Values from experiment

[experimental] S (orthorhombic, 298 K): unit cell = a = 12.92 Å, b = 24.55 Å, c = 10.48 Å
[experimental] CeMnO3 (orthorhombic perovskite, from nitrate solution, oxygen content not analysed): unit cell = a = 5.537 Å, b = 5.557 Å, c = 7.812 Å
[experimental] Pb0.93La0.07Zr0.56985Ti0.41265O3 (ceramic, tetragonal perovskite): unit cell = c = 4.086 Å
[experimental] LiNi0.77Co0.1Mn0.1Al0.03O2 (R-3m, powder, α-NaFeO2 type): unit cell = a = 2.869 Å, c = 14.215 Å
[experimental] Ca2Mn3(PO4)3O2(H2O)3 (robertsite): unit cell = a = 17.36 Å, b = 19.53 Å, c = 11.3 Å
[experimental] Pd12Cu4S7 (I-43m): unit cell = a = 8.874 Å
[experimental] ZrS3 (monoclinic, ZrSe3 type A, first setting, unique axis c along chains): unit cell = a = 5.124 Å, b = 8.98 Å, c = 3.624 Å
[experimental] Ca2CuO3 (orthorhombic, Sr2CuO3 type): unit cell = a = 12.208 Å, b = 3.768 Å, c = 3.249 Å
[experimental] AuEr (Pm-3m, CsCl type, 298 K): unit cell = a = 3.535 Å
[experimental] Zn5(OH)6(CO3)2 (hydrozincite): unit cell = a = 13.479 Å, b = 6.32 Å, c = 5.368 Å
[experimental] W2N (cubic B1): unit cell = a = 4.126 Å
[experimental] Sn3P2S8 (cubic): unit cell = a = 13.555 Å
[experimental] KSH (Fm-3m, NaCl type, 443 K): unit cell = a = 6.6 Å
[experimental] Rb3TaO4 (face-centered cubic): unit cell = a = 8.9 Å
[experimental] CdSe (F-43m, zinc blende, perpendicular to surface): unit cell = a = 6.077 Å
[experimental] V2O3 (R-3c, corundum, metallic phase): unit cell = a = 4.952 Å, c = 14.003 Å
[experimental] V (bcc): unit cell = a = 3.03 Å
[experimental] Ca(In0.5Nb0.5)O3 (monoclinic): unit cell = a = 3.97 Å, b = 3.95 Å, c = 3.97 Å
[experimental] Cu2FeSnS4 (tetragonal (stannite)): unit cell = c = 10.73 Å
[experimental] YVO4 (I41/amd, zircon): unit cell = a = 7.12 Å, c = 6.29 Å
[experimental] Hg5In2Te8 (cubic, sphalerite type, doubled sphalerite cell): unit cell = a = 12.666 Å
[experimental] TmFCl (P4/nmm, PbFCl type): unit cell = a = 3.956 Å, c = 6.849 Å
[experimental] SiC (87R, hexagonal axes): unit cell = a = 3.073 Å, c = 218.657 Å
[experimental] LaSi2 (I41/amd, ThSi2 type): unit cell = a = 4.272 Å, c = 13.72 Å